| composition | unit cell, measured |
|---|---|
| MgLa6Ge2S14 (hexagonal) | c = 5.81 Å |
| Ga2Sn2S5 (orthorhombic, setting with a > c > b) | a = 12.41 Å, b = 6.22 Å, c = 10.88 Å |
| CsH (Fm-3m, rock salt) | a = 6.376 Å |
| Fe0.05Mg0.95O (Fm-3m, rock-salt) | a = 4.218 Å |
| RbCoF4 (tetragonal, 298 K) | a = 12.222 Å, c = 12.356 Å |
| Ni5P4 (P63mc, Ni5P4 type) | a = 6.796 Å |
| Ga2S3 (α, ordered-vacancy wurtzite type, monoclinic, Bb setting, unique axis c) | a = 11.094 Å, b = 9.578 Å, c = 6.395 Å |
| Cu2GeS3 (β, cubic) | a = 5.317 Å |